Laboratory data

formula	Knoop hardness (experimental) [GPa]
CaF2 (Fm-3m, fluorite)	1.63
BN (polycrystal, hexagonal, pyrolytic (CVD), textured)	1.5
TaC (Fm-3m, NaCl structure, maximum over indenter orientations and crystal faces)	16.5
TiC (ceramic, 100 g load, commercial hot pressed, 98+% dense)	25.5
HfB2 (P6/mmm, C32, 160 g load)	37.3
C (Fd-3m, diamond, type Ia, dynamic loading, approximate, 298 K)	75
Al2O3 (hexagonal)	20.4
BeO (hexagonal)	14.7
Al2O3 (α, white fused abrasive grain, 12 grit)	20.8
Al2O3 (R-3c, corundum)	20
TiC (cubic)	27.5
SiO2 (amorphous, optical fibre)	8